## KCl (fcc)
Experimental results
unit cell: a = 6.29 Å

## TiS (hexagonal)
Experimental results
unit cell: a = 3.41 Å, c = 26.4 Å

## Mn2O3 (Ia-3, D5_3 (bixbyite type))
Experimental results
unit cell: a = 9.44 Å

## Yb (α (fcc), 298 K)
Experimental results
unit cell: a = 5.48 Å

## Cs2AgEuCl6 (Fm-3m, elpasolite (cubic K2NaAlF6 type))
Experimental results
unit cell: a = 10.78 Å

## NaTl (Fd-3m, B32)
Experimental results
unit cell: a = 7.45 Å

## Sr2P6O17
Experimental results
unit cell: a = 7.16 Å, b = 13.02 Å, c = 7.17 Å

## Mg0.73Fe0.33Al1.93O4 (Fd-3m, spinel, pleonaste with traces of Ti)
Experimental results
unit cell: a = 8.12 Å

## CdSO4(H2O) (monoclinic)
Experimental results
unit cell: b = 7.54 Å

## Na (Fm-3m, fcc, induced by deformation at -253 C, 78 K)
Experimental results
unit cell: a = 5.35 Å

## CsCl (Fm-3m, β, rock-salt, 773 K)
Experimental results
unit cell: a = 7.09 Å

## LuCo3B2 (P6/mmm, 298 K)
Experimental results
unit cell: a = 4.96 Å, c = 3.04 Å